As measured, BaC2 (298 K) is found to have a formation enthalpy of -81.7 kJ/mol.
As measured, Mn7C3 is found to have a formation enthalpy of -130 kJ/mol.
As measured, RbH (298 K) is found to have a formation enthalpy of -59 kJ/mol.
CaAl2O4 (298 K) was studied experimentally, and its formation enthalpy equals -2327 kJ/mol.
As measured, SrI2 (298 K) is found to have a formation enthalpy of -566.7 kJ/mol.
MnSe was studied experimentally, and its formation enthalpy equals -172 kJ/mol.
As measured, Na2S2O3 (298 K) is found to have a formation enthalpy of -1117 kJ/mol.
As measured, HgI2 (β (yellow, monoclinic), 298.15 K) is found to have a formation enthalpy of -102.9 kJ/mol.